Laboratory data

SiO2 (amorphous, fused quartz, 298 K) was studied experimentally, and its breakdown field equals 10 MV/cm. As measured, HfO2 (film, reactively sputtered, 12 nm thick, polysilicon electrode, annealed 800 C O2) is found to have a breakdown field of 7.8 MV/cm. As measured, GaN is found to have a breakdown field of 2.6 MV/cm. As measured, RbI (rms optical field, 30 ps laser pulses, bulk) is found to have a breakdown field of 3.4 MV/cm. As measured, SiC (critical field) is found to have a breakdown field of 2.2 MV/cm. Al2O3 (ceramic, AC, 99.8% Al2O3, 4% closed porosity, 293 K) was studied experimentally, and its breakdown field equals 0.16 MV/cm. SiO2 (amorphous, fused silica, 293 K) was studied experimentally, and its breakdown field equals 0.4 MV/cm. SiC (film, approximate maximum junction field at avalanche microplasma breakdown) was studied experimentally, and its breakdown field equals 4 MV/cm. As measured, Ta2O5 (amorphous, film, anodic oxide film) is found to have a breakdown field of 5 MV/cm. As measured, SiO2 (amorphous, fused quartz, approximate, depends on impurities and flaws, 298 K) is found to have a breakdown field of 0.08 MV/cm. As measured, Al2O3 (before irradiation) is found to have a breakdown field of 0.32 MV/cm. SiO2 (amorphous, film) was studied experimentally, and its breakdown field equals 13 MV/cm. Si3N4 (amorphous, film, LPCVD, 4-8 at% H) was studied experimentally, and its breakdown field equals 10 MV/cm. As measured, NaCl (0.014 cm thick) is found to have a breakdown field of 1.3 MV/cm.